Experimental results

Experiment gives ZnGa2S4 (structure assignment uncertain) a density of 3.8 g/cm³.

Experiments find that CuCa(OH)(AsO4) (higginsite) has a density of 4.33 g/cm³.

Experiments find that PtBi2 (Pbca, pararammelsbergite, 298 K) has a density of 13.34 g/cm³.

Experiments find that BCl3 (P63, hexagonal, calculated from unit cell) has a density of 1.8 g/cm³.

Experiment gives P (red) a density of 2.27 g/cm³.

Experiment gives TaB a density of 14.204 g/cm³.

Experiments find that HBr (cubic, 100 K) has a density of 2.78 g/cm³.

Experiments find that CdAl2Se4 (tetragonal, chalcopyrite type) has a density of 4.54 g/cm³.

Experiment gives U (polycrystal, ingot after remelting, typical impurities) a density of 19.01 g/cm³.

Experiment gives P (yellow, given as specific gravity) a density of 1.8 g/cm³.

Experiments find that Mg2Al4Si5O18 (α-cordierite, theoretical density) has a density of 2.512 g/cm³.

Experiments find that Ca(IO3)2 (monoclinic, 298 K) has a density of 4.52 g/cm³.